KBr (Fm-3m, NaCl structure, adiabatic, 77 K) by measurement -> elastic constant C11 41.8 GPa